{"formula": "KI (275 K)", "source": "experimental", "volume thermal expansion coefficient [10⁻⁶/K]": 123.2}
{"formula": "Sn (413 K)", "source": "experimental", "volume thermal expansion coefficient [10⁻⁶/K]": 78}
{"formula": "LiCl", "source": "experimental", "volume thermal expansion coefficient [10⁻⁶/K]": 134}
{"formula": "NH4Al(SO4)2(H2O)12 (cubic, 298 K)", "source": "experimental", "volume thermal expansion coefficient [10⁻⁶/K]": 28.8}
{"formula": "Mg3Al2(SiO4)3 (garnet (pyrope), 293 K)", "source": "experimental", "volume thermal expansion coefficient [10⁻⁶/K]": 19}
{"formula": "U (α, 298 to 923 K)", "source": "experimental", "volume thermal expansion coefficient [10⁻⁶/K]": 61.6}
{"formula": "SiO2 (Fd-3m, high cristobalite, 673 to 1473 K)", "source": "experimental", "volume thermal expansion coefficient [10⁻⁶/K]": 6}
{"formula": "SiO2 (amorphous, fused silica, 300 K)", "source": "experimental", "volume thermal expansion coefficient [10⁻⁶/K]": 1.2}
{"formula": "Sc2(MoO4)3 (orthorhombic, 180 to 300 K)", "source": "experimental", "volume thermal expansion coefficient [10⁻⁶/K]": -6.3}
{"formula": "SiO2 (amorphous, vitreous silica)", "source": "experimental", "volume thermal expansion coefficient [10⁻⁶/K]": 1.3}
{"formula": "Fe2SiO4 (olivine (fayalite), 1073 K)", "source": "experimental", "volume thermal expansion coefficient [10⁻⁶/K]": 31}
{"formula": "Mg2SiO4 (Pnma, forsterite, from polynomial fit to measured V(T), 900 K)", "source": "experimental", "volume thermal expansion coefficient [10⁻⁶/K]": 39.48}
{"formula": "LiF (298 K)", "source": "experimental", "volume thermal expansion coefficient [10⁻⁶/K]": 98.7}
{"formula": "FeTiO3 (ilmenite, 298 K)", "source": "experimental", "volume thermal expansion coefficient [10⁻⁶/K]": 24}
{"formula": "Pt (298 K)", "source": "experimental", "volume thermal expansion coefficient [10⁻⁶/K]": 27}
{"formula": "TlCdF3 (Pm-3m, perovskite (cubic), 298 K)", "source": "experimental", "volume thermal expansion coefficient [10⁻⁶/K]": 48.9}
{"formula": "Cu (500 K)", "source": "experimental", "volume thermal expansion coefficient [10⁻⁶/K]": 54.9}
{"formula": "Fe0.92O (Fm-3m, rock salt, 298 K)", "source": "experimental", "volume thermal expansion coefficient [10⁻⁶/K]": 36.4}
{"formula": "TiO2 (P42/mnm, rutile, 298 K)", "source": "experimental", "volume thermal expansion coefficient [10⁻⁶/K]": 23.57}
{"formula": "KCoF3 (Pm-3m, cubic perovskite, 298 K)", "source": "experimental", "volume thermal expansion coefficient [10⁻⁶/K]": 60}
{"formula": "TiO2 (Pbca, brookite, natural sample, 298 to 898 K)", "source": "experimental", "volume thermal expansion coefficient [10⁻⁶/K]": 24.6}
{"formula": "MgTiO3 (R-3, geikielite, 25 C value of fit over 23-1212 C, 298 K)", "source": "experimental", "volume thermal expansion coefficient [10⁻⁶/K]": 31}
{"formula": "H2 (P63/mmc, hcp, normal hydrogen (75% ortho), in equilibrium with vapour, 5 K)", "source": "experimental", "volume thermal expansion coefficient [10⁻⁶/K]": 680}
{"formula": "Pb (75 K)", "source": "experimental", "volume thermal expansion coefficient [10⁻⁶/K]": 73.2}
{"formula": "NaH3(SeO3)2 (P21/c, monoclinic, 213 K)", "source": "experimental", "volume thermal expansion coefficient [10⁻⁶/K]": 96.3}
{"formula": "ZrCl4 (293 to 423 K)", "source": "experimental", "volume thermal expansion coefficient [10⁻⁶/K]": 89}
{"formula": "CoAs2 (monoclinic, read from a graph, 300 K)", "source": "experimental", "volume thermal expansion coefficient [10⁻⁶/K]": 42}
{"formula": "HfO2 (monoclinic)", "source": "experimental", "volume thermal expansion coefficient [10⁻⁶/K]": 21}
{"formula": "KF (mean over range, 194 to 273 K)", "source": "experimental", "volume thermal expansion coefficient [10⁻⁶/K]": 100}
{"formula": "MgCl2(H2O)6 (85 to 290 K)", "source": "experimental", "volume thermal expansion coefficient [10⁻⁶/K]": 107.2}
{"formula": "FeCr2O4 (Fd-3m, chromite, 300 K)", "source": "experimental", "volume thermal expansion coefficient [10⁻⁶/K]": 9.9}
{"formula": "KMnO4 (195 to 291 K)", "source": "experimental", "volume thermal expansion coefficient [10⁻⁶/K]": 220}